Y2S3 (monoclinic) by measurement -> monoclinic angle β 98.64 °
Sr8N5 (monoclinic) by measurement -> monoclinic angle β 108 °
Yb2Si2O7 by measurement -> monoclinic angle β 101.84 °
Mg2(OH)2CO3(H2O)3 (artinite) by measurement -> monoclinic angle β 99.15 °